Measured properties

[experimental] Zn3N2 (cubic, Tl2O3 type): heat capacity = 108 J/(mol K)
[experimental] Ca10(PO4)6(OH)2 (apatite, 298.15 K): heat capacity = 770 J/(mol K)
[experimental] GaAs (F-43m, zincblende, 300 K): heat capacity = 47 J/(mol K)
[experimental] SrF2 (274 K): heat capacity = 68 J/(mol K)
[experimental] RbF (298.15 K): heat capacity = 51 J/(mol K)
[experimental] Zn (P63/mmc, hcp, 298.15 K): heat capacity = 25 J/(mol K)
[experimental] MgCl2 (321 K): heat capacity = 77 J/(mol K)
[experimental] Si (film, polycrystalline (polysilicon)): heat capacity = 20 J/(mol K)
[experimental] Sn (mean over 0 to 100 C, 273 to 373 K): heat capacity = 27 J/(mol K)
[experimental] Mg (293 K): heat capacity = 25 J/(mol K)
[experimental] CaS (298 K): heat capacity = 47 J/(mol K)
[experimental] H2O (ice, 253 K): heat capacity = 35 J/(mol K)
[experimental] Si (labelled Cv in source, 300 K): heat capacity = 20 J/(mol K)
[experimental] SiO2 (α-quartz, 298 K): heat capacity = 45 J/(mol K)
[experimental] C (graphite, 298 K): heat capacity = 8.5 J/(mol K)
[experimental] UO3 (294.51 K): heat capacity = 84 J/(mol K)